Measured properties

| formula | density [g/cm³], measured |
|---|---|
| Sb (amorphous, 298 K) | 6.2 |
| CuPbAsS3 (seligmannite, calculated from X-ray cell) | 5.4 |
| Na7Al5Si7O24(CO3)(H2O)3 (P63mc, cancrisilite) | 2.4 |
| Ca6Al2(SO4)3(OH)12(H2O)24 (P63/mmc, ettringite, X-ray density from cell) | 1.8 |
| CaB3O3(OH)5(H2O) (P-1, meyerhofferite, calculated from measured cell) | 2.1 |
| Na2Cu(CO3)2 (P21/c, powder, juangodoyite, calculated from X-ray cell) | 3 |
| PBr5 | 3.6 |
| OsSbS (P21/c, arsenopyrite type, 298 K) | 10 |